By experiment, one obtains for NaAlSiO4 (nepheline, 298 K) a formation enthalpy of -2090 kJ/mol.

Measurements on Na2SO4 (298.15 K) yield a formation enthalpy of -1390 kJ/mol.